According to lab measurements, MgMoO4 (298 K) has a formation enthalpy of -1400.1 kJ/mol.
According to lab measurements, Cs2S (298 K) has a formation enthalpy of -339 kJ/mol.